Measured properties

compound, source, refractive index
"SiO2 (P42/mnm, at 589 nm, stishovite, mean over directions)", lab-measured, 1.8